Reported measurements

By experiment, one obtains for K3FeO2 (for Fe) an effective paramagnetic moment of 3.6 μB. By experiment, one obtains for HoP (Fm-3m, NaCl type, for Ho) an effective paramagnetic moment of 10 μB. By experiment, one obtains for Mn2Ga (h, for Mn, 1113 to 1163 K) an effective paramagnetic moment of 4.4 μB. Measurements on LiMn1.5Fe0.5O4 (spinel, average per 3d atom (Fe0.25Mn0.75), fit above 50 K) yield an effective paramagnetic moment of 5.7 μB. By experiment, one obtains for TbP (Fm-3m, NaCl type, for Tb) an effective paramagnetic moment of 9.8 μB. Measurements on Ti(NH3)6Cl3 (for Ti, 298 K) yield an effective paramagnetic moment of 1.8 μB. Measurements on Bi1.6Fe0.42Ti2O7 (Fd-3m, pyrochlore, oxygen-deficient, O7-δ; moment at the stated temperature, for Fe, 293 K) yield an effective paramagnetic moment of 5.1 μB. By experiment, one obtains for GdNi2 (cubic Laves, for Gd) an effective paramagnetic moment of 7.8 μB. Measurements on Na2IrO3 (C2/m, high-temperature fit, for Ir) yield an effective paramagnetic moment of 1.8 μB. By experiment, one obtains for Fe (from Curie constant above Curie point, for Fe) an effective paramagnetic moment of 3.1 μB. By experiment, one obtains for NpP (Fm-3m, NaCl type, for Np) an effective paramagnetic moment of 2.8 μB. Measurements on Er0.8Pr0.2 (polycrystal, average per rare-earth atom) yield an effective paramagnetic moment of 8.7 μB. Measurements on U0.9Th0.1Al2 (Curie-Weiss fit above 60 K, for U) yield an effective paramagnetic moment of 2.8 μB. By experiment, one obtains for Ce3Si (for Ce) an effective paramagnetic moment of 2.6 μB. Measurements on K3CuF6 (K3CrF6 type, for Cu) yield an effective paramagnetic moment of 3 μB. Measurements on Ni(OH)2 (P-3m1, trigonal, for Ni) yield an effective paramagnetic moment of 3.2 μB.